Laboratory data

Measurements on Ni2PSn (T5, Ni2PSn type) yield a unit cell of c = 5.086 Å.
By experiment, one obtains for SrFe2As2 (orthorhombic) a unit cell of a = 5.569 Å, b = 5.512 Å.
Measurements on Ga7Pu2 (tetragonal) yield a unit cell of a = 4.257 Å, c = 9.695 Å.
Measurements on Hf0.727Zr0.273TiO4 (ceramic, high-temperature form, α-PbO2 type, quenched from 1300 C) yield a unit cell of a = 4.76 Å, b = 5.551 Å, c = 5.044 Å.
By experiment, one obtains for USi3 (Pm-3m, Cu3Au type) a unit cell of a = 4.04 Å.
By experiment, one obtains for Zn3(PO4)2(H2O)4 (parahopeite) a unit cell of a = 5.76 Å, b = 7.54 Å, c = 5.29 Å.
Measurements on In2S3 (high-temperature, spinel type as in γ-Al2O3) yield a unit cell of a = 10.74 Å.
By experiment, one obtains for Yb2Zr2O7 a unit cell of a = 5.17 Å.
By experiment, one obtains for MgSe (Fm-3m, NaCl type) a unit cell of a = 5.451 Å.
By experiment, one obtains for Ir4Ge5 (P-4c2, 298 K) a unit cell of a = 5.612 Å.
Measurements on Lu6Co7Ga21 (Ho6Co7Ga21 type) yield a unit cell of a = 16.549 Å, c = 4.099 Å.
By experiment, one obtains for K2NbCl6 (Fm-3m, K2PtCl6 type) a unit cell of a = 9.96 Å.
By experiment, one obtains for W2C (P-3m1, anti-CdI2 type) a unit cell of a = 3 Å, c = 4.73 Å.
By experiment, one obtains for Ag0.885Sn0.115 (Fm-3m, fcc (A1), solid solution at solubility limit) a unit cell of a = 4.13 Å.
Measurements on MoC0.75 (Fm-3m, β-MoC1-x, fcc (B1), rapidly quenched) yield a unit cell of a = 4.281 Å.
Measurements on SmCrO3 (perovskite, pseudocubic cell) yield a unit cell of a = 3.86 Å.
Measurements on Fe3Si yield a unit cell of a = 5.64 Å.
Measurements on RbH2PO4 (298 K) yield a unit cell of a = 7.608 Å, c = 7.296 Å.
By experiment, one obtains for UAl3 (layer grown in U-Al diffusion couple at 400 C under pressure) a unit cell of a = 4.262 Å.
By experiment, one obtains for Ti5Sb3 (orthorhombic oP32) a unit cell of a = 10.172 Å.
Measurements on ScB12 (I4/mmm, powder, tetragonal) yield a unit cell of a = 5.235 Å, c = 7.358 Å.
Measurements on Gd1.10Sr1.90Cu2O5.55 (orthorhombic) yield a unit cell of a = 3.738 Å, b = 11.385 Å, c = 20.015 Å.
By experiment, one obtains for MnZn7 (hexagonal) a unit cell of a = 2.756 Å, c = 4.409 Å.
By experiment, one obtains for Pb9As13S28 (liveingite, monoclinic) a unit cell of c = 7.91 Å.